Experimental results

Q: What density has been measured for KAl2(AlSi3O10)(OH)2 (C2/c, muscovite-2M1, calculated from X-ray cell)?
A: 2.818 g/cm³.

Q: What density has been measured for MnAl2O4 (galaxite (spinel))?
A: 4.03 g/cm³.

Q: What density has been measured for Pb5(PO4)3OH (P63/m, apatite, X-ray density)?
A: 7.072 g/cm³.

Task: give the experimental result for NH4ReO4 (I41/a).
Answer: density 3.97 g/cm³